Experimental results

NaCl (average of 17 experimental data sets) by measurement -> elastic constant C44 12.5 GPa
H2O (ice) by measurement -> elastic constant C44 3.26 GPa
Mg0.8Fe0.2SiO3 (orthorhombic) by measurement -> elastic constant C44 81.8 GPa
CsBr (Pm-3m, CsCl type, adiabatic, 286 K) by measurement -> elastic constant C44 7.6 GPa
Cu0.91Zn0.09 (α) by measurement -> elastic constant C44 72.3 GPa
GaS by measurement -> elastic constant C44 9.96 GPa
NaClO3 (293 K) by measurement -> elastic constant C44 11.7 GPa
RbI (Fm-3m, NaCl type, 298 K) by measurement -> elastic constant C44 2.79 GPa
Mg2SiO4 (orthorhombic) by measurement -> elastic constant C44 67.2 GPa
Ag (isothermal, 293 K) by measurement -> elastic constant C44 43.7 GPa
CaF2 (fluorite, 298 K) by measurement -> elastic constant C44 33.9 GPa
Zn (shear modulus on the basal plane, 298 K) by measurement -> elastic constant C44 38 GPa
Na0.396K0.005Mg0.537Ca0.550Fe0.072Cr0.022Ti0.007Mn0.001Al0.433Si1.971O6 (omphacite, hydrous, ~710 ppm water, 298 K) by measurement -> elastic constant C44 75.7 GPa
Mo (273 K) by measurement -> elastic constant C44 109.2 GPa
CaO (200 K) by measurement -> elastic constant C44 76 GPa
Te (trigonal, 298 K) by measurement -> elastic constant C44 30.94 GPa
Al (913 K) by measurement -> elastic constant C44 17.8 GPa
LiCl (Fm-3m, NaCl type, adiabatic, 299 K) by measurement -> elastic constant C44 24.89 GPa
LiBr (Fm-3m, NaCl type, adiabatic, 300 K) by measurement -> elastic constant C44 18.85 GPa
LiCl (Fm-3m, B1, adiabatic, 298 K) by measurement -> elastic constant C44 24.95 GPa
Ti0.706V0.294 (bcc) by measurement -> elastic constant C44 39.66 GPa
Li by measurement -> elastic constant C44 11.58 GPa
Ta0.986Mo0.014 (Im-3m, bcc, 300 K) by measurement -> elastic constant C44 82.4 GPa
GaP (F-43m, zincblende, 300 K) by measurement -> elastic constant C44 70.3 GPa
YLiF4 by measurement -> elastic constant C44 40.9 GPa
LiBr (Fm-3m, B1, adiabatic, 298 K) by measurement -> elastic constant C44 19.02 GPa
Ti (hexagonal, 298 K) by measurement -> elastic constant C44 46.5 GPa
BN (cubic (c-BN)) by measurement -> elastic constant C44 480 GPa
Er (P63/mmc, hcp, adiabatic, 300 K) by measurement -> elastic constant C44 26.45 GPa
Al2O3 (R-3c, corundum) by measurement -> elastic constant C44 147 GPa
Ti0.596Nb0.404 (annealed 65 h at 1700 C) by measurement -> elastic constant C44 39.63 GPa
KF (300 K) by measurement -> elastic constant C44 12.52 GPa